By experiment, one obtains for CdS a band gap of 2.5 eV.
By experiment, one obtains for Hg0.634Cd0.366Te (optical absorption, 298 K) a band gap of 0.4 eV.
Measurements on CdTe (F-43m, zincblende, 300 K) yield a band gap of 1.5 eV.
Measurements on Ga2O3 (β, approximate) yield a band gap of 4.8 eV.